Values from experiment

formula, source, activation energy of diffusion [kJ/mol]
"Mn0.01Zr0.99 (polycrystal, for Mn, 1173 to 1473 K)", lab-measured, 125.5
"Cu (self-diffusion, for Cu)", lab-measured, 196
"Tl (alpha, for Ag, in the basal plane, 350 to 480 K)", lab-measured, 49.4
Cu (for Tl), lab-measured, 181
"Ni (for Ni, 1358 to 1573 K)", lab-measured, 291
"Zr (α, for H, 518 to 909 K)", lab-measured, 49.3
"Fe (austenite (fcc), for C)", lab-measured, 140
"Cu (for Sb, 1049 to 1349 K)", lab-measured, 180
MoSi2 (for Si), lab-measured, 240.8
"Mn0.179Ti0.821 (polycrystal, for Ti, 1070 to 1573 K)", lab-measured, 176.3
"Au0.8Ni0.2 (polycrystal, for Au)", lab-measured, 168.3
"Cd (for Cd, along c, 380 to 490 K)", lab-measured, 76
"Ge (Fd-3m, diamond, for Ge)", lab-measured, 303
"SrTiO3 (O2 pressure 50-300 Torr, for O, 1040 to 1550 K)", lab-measured, 127
"FeTiO3 (ilmenite, implanted gas, for Ar, 1273 K)", lab-measured, 92.4
"Si (dilute, for Pt)", lab-measured, 183
"Ca0.15Zr0.85O1.85 (Fm-3m, fluorite-cubic, high-temperature regime, disordered structure, for O)", lab-measured, 81.2
"Fe (Im-3m, α, bcc, paramagnetic range, for Mn)", lab-measured, 219.8
"LiNbO3 (through Z-cut face, for Tm, along c, 1273 to 1373 K)", lab-measured, 231
"Na (for Au, 270 to 350 K)", lab-measured, 9.2
Fe (for V), lab-measured, 242
"Fe (bcc, self-diffusion, for Fe)", lab-measured, 247
"Fe0.85V0.15 (α, chemical diffusion, for V, 1223 to 1523 K)", lab-measured, 220
"K2Mg2(SO4)3 (langbeinite, 4He, for He)", lab-measured, 126
"Zr (Im-3m, polycrystal, β, for Fe, 1173 to 1673 K)", lab-measured, 113
"(NH4)3PMo12O40 (9.20 um particles, slow stage of exchange, for K)", lab-measured, 43.5
"KCl (for Cl, 770 to 1010 K)", lab-measured, 216
"Ti (alpha, for Fe, along c, 877 to 1136 K)", lab-measured, 112
"Fe (Fm-3m, austenite (fcc), for Ti)", lab-measured, 251.2
"Ce0.9Y0.1O1.95 (Fm-3m, fluorite, for O)", lab-measured, 80
"NiO (for Cr, 1603 to 1853 K)", lab-measured, 230
"Fe (α, highly purified Fe, low-moisture H2, for H)", lab-measured, 6.99